Some typical values of the band-gap energy are 2.12 eV for CuY3GeS7 and 5.5 eV for Ca2Ge7O16.